Measured properties

formula, source, bond length [Å]
"W2CoB2 (W2CoB2 type (oI10), for B-B)", measured, 1.82
"MgAl2O4 (Fd-3m, spinel, octahedral site, for Al-O, 693 K)", measured, 1.9319
"Na2Se2 (P63/mmc, Li2O2 type, for Se-Se)", measured, 2.38
"Zn3(PO4)2(H2O)4 (hopeite, mean over PO4 tetrahedra, for P-O)", measured, 1.537
"RuP4 (P-1, triclinic, average, P atoms with three P neighbours, for P-P)", measured, 2.228
"Mg2Al5Cu6 (Mg2Zn11 type, cP39, Al(1)-Cu(2) and Al(3)-Cu(1), for Al-Cu)", measured, 2.54
"YBa2Cu3O7 (powder, orthorhombic, fourfold planar chain Cu site, shorter of two Cu-O distances, for Cu-O)", measured, 1.85
"V7O13 (mean in octahedron 4 (V7-V8), for V-O)", measured, 1.947
"AuBr3 (P21/c, monoclinic, shortest, to terminal Br, for Au-Br)", measured, 2.38
"CsBr (Pm-3m, CsCl type, for Cs-Br)", measured, 3.71
"Na1.67Mg0.67Al10.33O17 (β″-alumina, Al(3)-O(2), octahedral site, for Al-O)", measured, 1.986
"Ru(SO3H)2(NH3)4 (P21/c, trans isomer, for Ru-S)", measured, 2.276
"V2O3 (R-3c, corundum, shortest V-V distance parallel to c, for V-V, along c)", measured, 2.7
"FeP4 (orthorhombic high-pressure (p), average, P atoms with three P neighbours, for P-P)", measured, 2.24
"Na8(GaSiO4)6(BH4)2 (P-43n, powder, sodalite, for Na-O)", measured, 2.34
"YBa2Cu3O7 (orthorhombic, Ba-O(3) bond, for Ba-O)", measured, 2.9594